Measured properties

KI (Fm-3m, rock-salt) | measured | linear thermal expansion coefficient 43 10⁻⁶/K
NaCl (listed at 100 °C, possibly mean from 0 °C, 373 K) | measured | linear thermal expansion coefficient 40 10⁻⁶/K
ZnO (P63mc, wurtzite, in the basal plane) | measured | linear thermal expansion coefficient 4 10⁻⁶/K
Ni (100 K) | measured | linear thermal expansion coefficient 6.5 10⁻⁶/K
W (well annealed, 300 K) | measured | linear thermal expansion coefficient 4.4 10⁻⁶/K
Cr3Si (cubic, 293 to 1273 K) | measured | linear thermal expansion coefficient 10 10⁻⁶/K
SiC (1300 K) | measured | linear thermal expansion coefficient 5.1 10⁻⁶/K
Pb (293 K) | measured | linear thermal expansion coefficient 28 10⁻⁶/K